| composition | piezoelectric coefficient d32 [pC/N], measured |
|---|---|
| Ba2NaNb5O15 (293 K) | -6.9 |
| LiGaO2 (orthorhombic 2mm) | -4 |
| LiH3(SeO3)2 (298 K) | 5.5 |